Laboratory data

Experiment gives LaB6 a plasma energy of 4.3 eV.
Experiments find that Ag has a plasma energy of 9.2 eV.
Experiment gives La0.7Ca0.3MnO3 (film, Drude fit, low temperature, ferromagnetic metallic phase, oxygen deficiency about 0) a plasma energy of 1.6 eV.
Experiment gives KC8 (in the basal plane) a plasma energy of 4.7 eV.